composition, source, unit cell
Rb2IrF6 (hexagonal cell), measured, "a = 5.97 Å, c = 4.79 Å"